formula, source, band gap [eV]
In0.68Ga0.32As (film), measured, 0.6
"InSb (F-43m, zincblende, 0 K)", measured, 0.2
"SiC (R3m, 15R, indirect)", measured, 3.0
KI, measured, 6.2
KI (10 K), measured, 6.3
Pb2V3Se5O18 (orthorhombic), measured, 3.1
"AgNbO3 (perovskite, approximate value)", measured, 2.7
"Cs2AgBiBr6 (Fm-3m, powder, elpasolite (double perovskite), indirect)", measured, 2.2
"Si (Fd-3m, diamond, 300 K)", measured, 1.1
CuIn0.85Ga0.32Se2.22 (film), measured, 1.1
"GaN (film, thick relaxed film)", measured, 3.4
"SiC (6H, indirect, 0 K)", measured, 3.0
"SiC (β (cubic), indirect)", measured, 2.2
CdIn2S4 (photoelectric measurements), measured, 2.3
Ag2GeTe3 (existence of the compound disputed), measured, 0.2
S (orthorhombic), measured, 2.6